Experimental results

composition & method & unit cell \\
\hline
FeSb2 (marcasite type) & experiment & a = 3.19 Å, b = 5.82 Å, c = 6.52 Å \\
Mg2Tl (approximately C22) & experiment & a = 8.11 Å, c = 7.34 Å \\
NpBe13 (Fm-3c, polycrystal, NaZn13 type) & experiment & a = 10.254 Å \\
KAlSi3O8 (triclinic K-feldspar, diagenetic, natural) & experiment & a = 8.563 Å \\
Cs4(SeO4)(HSeO4)2(H3AsO4) & experiment & a = 5.973 Å, b = 13.691 Å, c = 11.91 Å \\
ZnIn2S4 (polytype XXIVa) & experiment & a = 3.85 Å, c = 296.16 Å \\
PbSO3 (scotlandite, monoclinic) & experiment & a = 4.542 Å \\
ZrO2 (P42/nmc, tetragonal, face-centred fluorite-type cell, not primitive body-centred cell, 1523 K) & experiment & a = 5.15 Å \\
Sr0.9La0.1F2.1 (Fm-3m, fluorite) & experiment & a = 5.793 Å \\
Dy3Ni7B2 (P63/mmc, 298 K) & experiment & a = 5.078 Å \\
ReO3 (Pm-3m, cubic) & experiment & a = 3.75 Å \\
Rb2NaEuCl6 (tetragonal elpasolite) & experiment & a = 10.641 Å, c = 10.699 Å \\
B2S3 (monoclinic) & experiment & a = 4.048 Å, b = 37.09 Å, c = 10.73 Å \\
Hg5In2Te8 (298 K) & experiment & a = 6.328 Å \\
TaSe2 (R3m, 6R) & experiment & c = 37.77 Å \\
UPb3 (298 K) & experiment & a = 4.791 Å \\